| compound | unit cell, experimental |
|---|---|
| Na4B2O5 | a = 10.62 Å, c = 6.29 Å |
| Ga2Ho (P6/mmm, AlB2 type) | a = 4.189 Å, c = 4.063 Å |
| LiTmS2 (R-3m, α-NaFeO2 type) | a = 3.829 Å, c = 18.48 Å |
| TiP2 (PbCl2 type) | a = 6.181 Å, b = 3.345 Å, c = 8.258 Å |
| NaAsS2 (monoclinic, P21/b setting, unique axis c) | a = 5.859 Å, b = 5.569 Å, c = 11.291 Å |
| TaC0.50 (P-3m1, α-Ta2C, C6, C-rich phase boundary) | a = 3.106 Å, c = 4.945 Å |
| LiVO2 (layered) | a = 2.841 Å, c = 14.75 Å |
| LiBiF4 (I41/a, scheelite) | a = 5.264 Å, c = 11.26 Å |
| TiO2 (I41/amd, anatase, bulk) | c = 9.51 Å |
| CdS (P63mc, greenockite) | a = 4.137 Å, c = 6.716 Å |
| Sr(Mn0.5Mo0.5)O3 ((NH4)3FeF6 type) | a = 7.98 Å |
| GdPd2Ge2 (I4/mmm, CeAl2Ga2 type) | a = 4.255 Å, c = 10.035 Å |